formula	linear thermal expansion coefficient (measured) [10⁻⁶/K]
Al2O3 (ceramic, 99% pure, 293 K)	6.3
Co (mean from room temperature to an upper limit within 540-980 C)	12
BaSmCo1.4Fe0.6O6 (double perovskite, oxygen-deficient (O6-delta), linear over whole range, 298 to 1373 K)	21.1
ZrO2 (monoclinic, along b, 300 to 777 K)	2
Fe (273 to 373 K)	11.16
SiC (293 to 1773 K)	4.7
CeSn3 (provisional reference values, 750 K)	18.6
Ni (876 K)	17.25